CoS (P63/mmc, NiAs type, mean M-X distance, for Co-S) | measured | bond length 2.34 Å
Rb2Te (Fm-3m, anti-fluorite, for Rb-Te) | measured | bond length 3.676 Å
CaF2 (Fm-3m, fluorite, mean over 8-fold cation site, all equal, for Ca-F) | measured | bond length 2.364 Å
Li (P63/mmc, A3 (hcp), shorter of two sets of six neighbours, for Li-Li, 78 K) | measured | bond length 3.111 Å
ThSb (for Th-Sb) | measured | bond length 3.16 Å
AgCuS (Cmcm, stromeyerite, shortest Cu-S, for Cu-S) | measured | bond length 2.26 Å
DyBa2Cu3O7 (Pmmm, orthorhombic, rare earth to O(3) bond, for Dy-O) | measured | bond length 2.389 Å
KTeF5 (Pbcm, basal F2 site, for Te-F) | measured | bond length 1.952 Å
Hf2S (anti-2H2 (hexagonal NbS2) type, between adjoining layers, for Hf-Hf) | measured | bond length 3.06 Å
BeO (P63mc, wurtzite, single apical bond, for Be-O) | measured | bond length 1.657 Å
NaI(H2O)2 (P-1, shortest Na-O, for Na-O) | measured | bond length 2.37 Å
ZrI2 (CdX2 type (layered), for Zr-I) | measured | bond length 2.97 Å
In2HgS4 (spinel, for In-S) | measured | bond length 2.58 Å
Si3N4 (P63, β, Si-N1, longer, for Si-N) | measured | bond length 1.739 Å
GePtSe (Pca21, mean of 3, for Pt-Ge) | measured | bond length 2.466 Å
PdP2 (C2/c, PdP2 type, one of two bonds, for P-P, 298 K) | measured | bond length 2.224 Å
PdF2 (high-pressure cubic, for Pd-F) | measured | bond length 2.18 Å
CrO2 (P42/mnm, rutile, 4 longer bonds of CrO6 octahedron, for Cr-O) | measured | bond length 1.92 Å
KAl3Si3O10(OH)2 (muscovite, for O-H) | measured | bond length 0.92 Å
SnTaS2 (P63/mmc, for Ta-S) | measured | bond length 2.464 Å
Nb2O5 (I4/mmm, M, shortest bond at Nb(2) site, uncertainty 0.09 A, for Nb-O) | measured | bond length 1.63 Å
KSn2(PO4)3 (R-3, NASICON type, shortest of four, for P-O, 298 K) | measured | bond length 1.513 Å
ZnO (P63mc, wurtzite, for Zn-O, along c) | measured | bond length 1.992 Å
Li4GeO4 (mean over LiO4 tetrahedron, second Li site, for Li-O) | measured | bond length 2.03 Å
H2O (amorphous, amorphous ice I, for O-O) | measured | bond length 2.77 Å
VO2 (distorted rutile, short distance within V-V pairs, alternating with longer one, for V-V, 298 K) | measured | bond length 2.62 Å
Nb6Sn5 (oI44, in Nb chains along [100], for Nb-Nb) | measured | bond length 2.83 Å
K6C60 (Im-3, bcc, for C-K) | measured | bond length 3.2 Å
LiF (for Li-F) | measured | bond length 2.014 Å
Eu3(SiO4)O (I-4c2, for Si-O) | measured | bond length 1.64 Å
LiOH (P4/nmm, for O-H) | measured | bond length 0.981 Å
LiNbO3 (ferroelectric, shorter of two Li-O distances in octahedron, for Li-O, 297 K) | measured | bond length 2.068 Å